## GaP (F-43m, zincblende, under 32 atm vapour pressure)
Experimental results
melting point: 1465 °C

## AsH3
Experimental results
melting point: -113 °C

## Pd2Be (incongruent (peritectic))
Experimental results
melting point: 1090 °C

## Ca
Experimental results
melting point: 851 °C